Table 5. Band-gap energy of some solids
Material	E_g (eV)
RbHg	0
HgTlS2	1.28